Experimental results

- Gd0.42Dy0.58: Néel temperature (experimental) 217 K
- Ni3B7O13Cl (Pca21, to weak ferromagnet): Néel temperature (experimental) 25 K
- Ce2PtGa12 (P4/nbm): Néel temperature (experimental) 7 K
- DyMn6Ge6: Néel temperature (experimental) 423 K
- SmBa2Cu3O6.9 (Sm moment ordering, superconducting, oxygen content approximate): Néel temperature (experimental) 0.61 K
- FeF3 (weak ferromagnet, ordering temperature printed as T_C): Néel temperature (experimental) 365 K
- KFeF3: Néel temperature (experimental) 112 K
- La2CuO4 (K2NiF4 type): Néel temperature (experimental) 317 K
- UO2 (approximate, from susceptibility and specific heat maxima): Néel temperature (experimental) 30 K
- SmFeO3 (Fe sublattice ordering): Néel temperature (experimental) 670 K
- CuB2O4 (I-42d): Néel temperature (experimental) 21 K
- K2FeF5(H2O) (monoclinic): Néel temperature (experimental) 0.8 K
- Eu: Néel temperature (experimental) 88 K
- MnTe0.65Se0.35 (P63/mmc, NiAs type): Néel temperature (experimental) 280 K
- Sr3Ir2O7 (antiferromagnet, onset of weak ferromagnetism): Néel temperature (experimental) 285 K
- Fe3Mn2: Néel temperature (experimental) 449 K